Measured properties

Li5TiP3 (Fm-3m, fluorite type) by measurement -> unit cell a = 5.96 Å
Gd2Si2O7 by measurement -> unit cell a = 6.62 Å, b = 6.68 Å, c = 12.13 Å
SmVO3 (perovskite, pseudocubic cell) by measurement -> unit cell a = 3.89 Å
CrBr3 (R-3, DO5) by measurement -> unit cell a = 6.29 Å, c = 18.3 Å
Na15Sn4 (orthorhombic) by measurement -> unit cell a = 9.79 Å, b = 22.78 Å, c = 5.65 Å
VB2 (hexagonal) by measurement -> unit cell a = 3 Å, c = 3.1 Å
Ba4Mn3N6 (powder, 298 K) by measurement -> unit cell a = 9.99 Å, b = 6.17 Å, c = 14.47 Å
Ag by measurement -> unit cell a = 4.07 Å
Al2Au (specimen composition Al1.95Au, 293 K) by measurement -> unit cell a = 6 Å
CsCuZnS2 (tetragonal) by measurement -> unit cell a = 4.01 Å, c = 14.08 Å
LaLuO3 (orthorhombic perovskite, 298 K) by measurement -> unit cell a = 5.79 Å, b = 6 Å, c = 8.35 Å
RhSi (P213, FeSi type (B20)) by measurement -> unit cell a = 4.67 Å